Values from experiment

formula	Debye temperature (measured) [K]
Ni (Fm-3m, fcc, calorimetric, 298 K)	345
Ba6Y2Al4O15 (ceramic, elastic)	417.5
KI (limit T to 0 K, calorimetric)	131
I (from specific heat between half and 1.5 times theta, calorimetric)	105
YBa2Cu3O7 (nominal O7-δ, calorimetric)	460
Cu (fit where Cv is about half the Dulong-Petit value, calorimetric)	315
U (Debye fit near T/theta = 0.3, calorimetric)	207
La1.8Sr0.2CuO4 (recalculated for seven atoms per formula; oxygen content 4-y, calorimetric)	356
Mg2SiO4 (Pnma, olivine (α), mean over 350-700 K, from heat capacity, calorimetric, 350 to 700 K)	914
Ba8Al4Ge42 (clathrate, resistivity)	380
InSb (F-43m, zincblende, 0 K)	200
Pu0.981Ga0.019 (α' (monoclinic), correlated Debye, Pu-Pu pairs, in mixed α'-δ sample)	159.1
Ti	410
KI (Fm-3m, rock salt, from Hill average velocities, elastic, 300 K)	129.1
Si (Fd-3m, diamond)	650
SrPd2Sb2 (P4/nmm, polycrystal, CaBe2Ge2 type, low-temperature superconducting phase (LSP), calorimetric)	108